Values from experiment

KF (for K, 673 to 1063 K) was studied experimentally, and its vacancy migration energy equals 1.02 eV.